According to lab measurements, Nb (at 10000 nm, crystalline bulk) has an extinction coefficient of 38.7.
In the laboratory, Au (film, at 2000 nm) shows an extinction coefficient of 13.9.